The accepted value for the band gap of BiCuSO is about 1.07 eV. BiOF is characterized by a band gap of about 3.6 eV.